Reported measurements

CuZn (β, disordered, 45.65-48.1 at.% Zn, for Cu, 770 to 1090 K) | measured | activation energy of diffusion 22 kcal/mol
Be (polycrystal, for Ag, 929 to 1170 K) | measured | activation energy of diffusion 46 kcal/mol
Mo (for S, 2493 to 2743 K) | measured | activation energy of diffusion 101 kcal/mol
Zn0.995Cu0.005 (for Zn, along c) | measured | activation energy of diffusion 20 kcal/mol
Zr (β, chemical diffusion, for Sn, 1373 to 1573 K) | measured | activation energy of diffusion 36 kcal/mol
Se (polycrystal, for S) | measured | activation energy of diffusion 6.2 kcal/mol
Al (polycrystal, for Al, 573 to 923 K) | measured | activation energy of diffusion 34 kcal/mol
Al (for Al) | measured | activation energy of diffusion 31 kcal/mol
NiCr2O4 (for Cr, 1273 to 1673 K) | measured | activation energy of diffusion 100 kcal/mol
Ti (polycrystal, β, Fe-59 tracer, for Fe, 1173 to 1523 K) | measured | activation energy of diffusion 33 kcal/mol
Ni0.5073Ga0.4927 (polycrystal, for Ga, 1083 to 1384 K) | measured | activation energy of diffusion 38 kcal/mol
Fe (polycrystal, γ, for Be, 1373 to 1623 K) | measured | activation energy of diffusion 58 kcal/mol
Ge (for Ge, 973 to 1173 K) | measured | activation energy of diffusion 74 kcal/mol
Ag2SO4 (β, for Ag, 523 to 703 K) | measured | activation energy of diffusion 13 kcal/mol
C (for U, in the basal plane, 1673 to 2473 K) | measured | activation energy of diffusion 115 kcal/mol
Mg (for Ar, 603 to 813 K) | measured | activation energy of diffusion 52 kcal/mol
Ti (polycrystal, β, higher-energy term of two listed, for Cr, 1223 to 1873 K) | measured | activation energy of diffusion 61 kcal/mol
Ti (β, chemical diffusion, 2 at% Pu, for Pu, 1173 to 1373 K) | measured | activation energy of diffusion 30 kcal/mol
Fe (polycrystal, δ, for Fe, 1701 to 1765 K) | measured | activation energy of diffusion 58 kcal/mol
Fe (polycrystal, δ, for Co, 1701 to 1794 K) | measured | activation energy of diffusion 61 kcal/mol
S (monoclinic, for S, 376 to 388 K) | measured | activation energy of diffusion 47 kcal/mol
CoO (cation-deficient Co1-yO, at oxygen pressure 0.331 atm, for Co, 1223 to 1573 K) | measured | activation energy of diffusion 37 kcal/mol
Ti0.821Mn0.179 (polycrystal, for Ti, 1070 to 1573 K) | measured | activation energy of diffusion 42 kcal/mol
Mo0.2W0.8 (polycrystal, for Mo, 2073 to 3073 K) | measured | activation energy of diffusion 82 kcal/mol